| Compound | Band gap (eV) |
|---|---|
| dibismuth tritelluride | 0.15 |
| Ag₂Mo₃Te₃O₁₆ | 2.85 |